Reported measurements

Sr3TiSi4O12(OH)(H2O)2 (monoclinic) | experimental | monoclinic angle β 100.9 °
Ca8(UO2)4(CO3)12(H2O)21 (pseudomarkeyite) | experimental | monoclinic angle β 103.95 °
WO3 (ε (monoclinic, P1c1), 230 K) | experimental | monoclinic angle β 91.7 °
TaF5 (MoF5 type, monoclinic) | experimental | monoclinic angle β 96.1 °